Laboratory data

| formula | magnetic order, experimental |
|---|---|
| FeO (NaCl structure) | antiferromagnetic |
| Mn1.80Co0.20Sb (low-temperature state; ferrimagnetic above the transition) | antiferromagnetic |
| CsMnCl3 (CsMnCl3 I (rhombohedral, 9-layer), G-type) | antiferromagnetic |
| Nd(Co0.56Fe0.44)9Si2 (I41/amd, polycrystal, BaCd11-derived tetragonal) | ferromagnetic |
| Mn3AgN | antiferromagnetic |
| EuCo2Ge2 | antiferromagnetic |
| BaFe12O19 (P63/mmc, M-type hexagonal ferrite, 4.2 K) | ferrimagnetic |
| Bi1.9Cr0.1Se3 (film, 50 quintuple layer MBE film) | ferromagnetic |
| AuMnSb (F-43m, C1_b half-Heusler) | ferromagnetic |
| PrO2 (Fm-3m, fluorite, stoichiometric, prepared under oxygen pressure) | antiferromagnetic |
| La2Co14B | ferromagnetic |
| FeS (P-62c) | antiferromagnetic |